Measured properties

Pr0.6Sr0.4Fe0.8Co0.2O3 (perovskite, oxygen content 3-x, 373 to 1023 K) by measurement -> linear thermal expansion coefficient 14.2 10⁻⁶/K
Al2O3 (R-3c, sapphire, rod axis 59 degrees from c-axis; relative to length at 293 K, along 59° from c, 1000 K) by measurement -> linear thermal expansion coefficient 9.05 10⁻⁶/K